Reported measurements

In the laboratory, GaN (4-coordinate) shows a bulk modulus of 189 GPa.
In the laboratory, CaCO3 (R-3c, calcite, 298 K) shows a bulk modulus of 76.568 GPa.
In the laboratory, ZrC (initial value from lattice parameter compression, shock-based marker pressure scale) shows a bulk modulus of 226 GPa.
According to lab measurements, NaBr (298 K) has a bulk modulus of 19.6 GPa.
In the laboratory, AgCl (Fm-3m, rock salt, adiabatic, from single-crystal elastic constants, 295 K) shows a bulk modulus of 43.41 GPa.
According to lab measurements, TiO2 (P42/mnm, rutile) has a bulk modulus of 215.8 GPa.
According to lab measurements, Ti4AlN2.9 (MAX 413) has a bulk modulus of 216 GPa.
According to lab measurements, W (Im-3m, bcc) has a bulk modulus of 308 GPa.
According to lab measurements, H2O (ice, polycrystal average from single-crystal values) has a bulk modulus of 8.27 GPa.
According to lab measurements, Pd (Fm-3m, fcc) has a bulk modulus of 180.8 GPa.
According to lab measurements, Cu has a bulk modulus of 142 GPa.
According to lab measurements, S (isothermal, 298 K) has a bulk modulus of 8.843 GPa.